{"formula": "NaPO3", "source": "experimental", "melting point [°C]": 619}
{"formula": "La2O3 (A, hexagonal)", "source": "experimental", "melting point [°C]": 2320}
{"formula": "AgCl0.5Br0.5 (cubic)", "source": "experimental", "melting point [°C]": 418}
{"formula": "La (approximate)", "source": "experimental", "melting point [°C]": 920}
{"formula": "NH4H2PO3", "source": "experimental", "melting point [°C]": 123}
{"formula": "GdFe3 (incongruent)", "source": "experimental", "melting point [°C]": 1180}
{"formula": "Na3AlF6", "source": "experimental", "melting point [°C]": 1027}
{"formula": "CaF2 (fluorite, onset of crystallisation on cooling)", "source": "experimental", "melting point [°C]": 1392}
{"formula": "Pr (β, bcc)", "source": "experimental", "melting point [°C]": 931}
{"formula": "Ta3Si (incongruent (peritectic))", "source": "experimental", "melting point [°C]": 2340}
{"formula": "Lu2Si2O7 (C2/m, congruent, Ce-doped)", "source": "experimental", "melting point [°C]": 1900}
{"formula": "FeCl3(H2O)2.5 (congruent, hydrate in water system)", "source": "experimental", "melting point [°C]": 56}
{"formula": "Cu3As", "source": "experimental", "melting point [°C]": 827}
{"formula": "Pt (fcc)", "source": "experimental", "melting point [°C]": 1773.5}
{"formula": "Na2HPO4(H2O)7 (incongruent (peritectic))", "source": "experimental", "melting point [°C]": 48}
{"formula": "YbCl3 (C2/m, AlCl3 type)", "source": "experimental", "melting point [°C]": 854}